As measured, Mg2SiO4 (forsterite, onset under shock loading (Hugoniot), to dense phase resembling mixed oxides, approximate) is found to have a transition pressure of 280 kbar.
SmS (Fm-3m, NaCl type, to isostructural collapsed golden intermediate-valence phase) was studied experimentally, and its transition pressure equals 6.5 kbar.
CsMnCl3 (6H, to perovskite, 973 K) was studied experimentally, and its transition pressure equals 25 kbar.
As measured, Al2SiO5 (sillimanite, to kyanite, 1273 K) is found to have a transition pressure of 17.3 kbar.